Measurements on U2N3 (powder) yield a density of 11 g/cm³.
By experiment, one obtains for Co(NH3)6I3 (Fm-3m) a density of 2.6 g/cm³.
Measurements on HgS (metacinnabar, cubic) yield a density of 7.7 g/cm³.
Measurements on ZnLa2Se4 (calculated (crystallographic) density) yield a density of 5.7 g/cm³.
By experiment, one obtains for LiI (6Li isotope, Eu-doped, specific gravity) a density of 4.1 g/cm³.
Measurements on Li2CO3 (C2/c, zabuyelite, 289 K) yield a density of 2.1 g/cm³.
Measurements on Cu3In2(PO4)4 (monoclinic, calculated from X-ray cell) yield a density of 4.5 g/cm³.
By experiment, one obtains for Am (hcp, 298 K) a density of 14 g/cm³.